Laboratory data

Researchers measured EuIn3 (extrapolated to 0 K, for Eu, 0 K) and found that its hyperfine field is 230 kOe.